compound	melting point (lab-measured) [°C]
BeO	2447
TlI	441
ZrFe2	1647
B4C	2445